Values from experiment

Measurements on Ti0.5Fe0.5OF (P42/mnm, rutile, X-ray density) yield a density of 4.4 g/cm³. Measurements on Se (α, monoclinic) yield a density of 4.5 g/cm³. By experiment, one obtains for Cu7.44SiSe5.44I0.56 (cubic, calculated from X-ray cell) a density of 6.1 g/cm³. Measurements on Co3S4 (linnaeite) yield a density of 4.8 g/cm³. By experiment, one obtains for CaFe12(OH)12(H2O)4(PO4)8 (C2/c, dufrenite, X-ray density) a density of 3.5 g/cm³. Measurements on VOSO4(H2O)5 (P21/c, minasragrite) yield a density of 2 g/cm³. Measurements on NaF (villiaumite, from specific gravity) yield a density of 2.8 g/cm³. Measurements on CaB2O4 (Pbcn, orthorhombic) yield a density of 2.7 g/cm³. Measurements on Sn (rolled, 293 K) yield a density of 7.3 g/cm³. Measurements on CaSO4(H2O)0.5 (β-hemihydrate) yield a density of 2.6 g/cm³. Measurements on MgHPO4(H2O)7 (C2/c, phosphorroesslerite, artificial crystal) yield a density of 1.7 g/cm³. By experiment, one obtains for SrAl3(PO4)2(OH)5(H2O) (goyazite) a density of 3.3 g/cm³. By experiment, one obtains for Cs (Im-3m, bcc, 293 K) a density of 1.9 g/cm³. Measurements on PbS (Fm-3m, galena, measured specific gravity) yield a density of 7.6 g/cm³. By experiment, one obtains for CuNd3SiS7 (hexagonal, X-ray density from lattice parameters) a density of 4.9 g/cm³. By experiment, one obtains for ZrAl3 a density of 4.1 g/cm³.